Experimental results

## W
Lab-measured results
bulk plasmon energy: 23.5 eV

## Ag (mixed d- and conduction-electron resonance)
Lab-measured results
bulk plasmon energy: 4 eV